{"formula": "Ta5Si3 (298 K)", "source": "experimental", "formation enthalpy [kJ/mol]": -335}